Reported measurements

Q: What band gap has been measured for Al0.35Ga0.65As (approximate value)?
A: 1.9 eV.

Task: give the experimental result for AlSb (extrapolated to 0 K from temperature-dependence fit, 0 K).
Answer: band gap 1.69 eV

Task: give the experimental result for In(OH)3 (film, chemical bath deposited buffer layer).
Answer: band gap 5.1 eV

Task: give the experimental result for Cs3Sb (film, photocathode on glass).
Answer: band gap 1.6 eV

Q: What band gap has been measured for GaN (wurtzite, 298 K)?
A: 3.4 eV.

Task: give the experimental result for Na2HgSn2Se6 (tetragonal).
Answer: band gap 1.83 eV

Q: What band gap has been measured for Cu2ZnSnSe4 (kesterite, direct, at zone centre, diffuse reflectance and transmission)?
A: 1.05 eV.

Task: give the experimental result for CaO (Fm-3m, rock-salt).
Answer: band gap 7.09 eV

Q: What band gap has been measured for GaP (donor-acceptor pair luminescence, 1.6 K)?
A: 2.34 eV.

Q: What band gap has been measured for SiC (β (cubic))?
A: 2.3 eV.

Q: What band gap has been measured for FeTe2 (Pnnm, polycrystal, marcasite, thermal gap, from data above 600 K)?
A: 0.92 eV.

Task: give the experimental result for ZrO2 (approximate value).
Answer: band gap 5.8 eV

Q: What band gap has been measured for HgS (α, trigonal, direct, 300 K)?
A: 2.1 eV.

Task: give the experimental result for CuAlSe2 (I-42d, direct).
Answer: band gap 2.67 eV

Q: What band gap has been measured for AlSb (indirect, valence band top at zone centre to X conduction minimum)?
A: 1.6 eV.

Q: What band gap has been measured for Si?
A: 1.06 eV.

Q: What band gap has been measured for Cu2S (chalcocite)?
A: 1.1 eV.

Task: give the experimental result for CuI (film, p-type, spray pyrolysis film).
Answer: band gap 3.0 eV

Q: What band gap has been measured for TiO2 (I41/amd, anatase, approximate)?
A: 3.2 eV.

Task: give the experimental result for Ne (solid).
Answer: band gap 21.58 eV

Q: What band gap has been measured for CdTe (F-43m, zincblende, direct, approximate)?
A: 1.6 eV.

Task: give the experimental result for Te (approximate value).
Answer: band gap 0.3 eV

Task: give the experimental result for InAs (zincblende, direct).
Answer: band gap 0.42 eV

Task: give the experimental result for Ga0.32In0.68As (film, approximate value, 298 K).
Answer: band gap 0.6 eV